| composition | density [g/cm³], experimental |
|---|---|
| K2Pd(SCN)4 (P21/c) | 2.37 |
| Li (Im-3m, bcc, theoretical (X-ray) density, 298 K) | 0.534 |